Going from AgGaTe2 to KGaSnS4, the gap rises from 1.32 eV to 2.1 eV.